Laboratory data

composition, source, density [g/cm³]
Al(OH)3 (printed as specific gravity), experimental, 2.4
NbC, experimental, 7.8
SrO2(H2O)8 (tetragonal), experimental, 1.9
"Sr2CdGe2OS6 (tetragonal, X-ray density)", experimental, 3.7